{"formula": "TiC", "source": "lab-measured", "Knoop hardness [GPa]": 31.4}
{"formula": "C (Fd-3m, diamond, maximum over indenter orientations and crystal faces)", "source": "lab-measured", "Knoop hardness [GPa]": 96}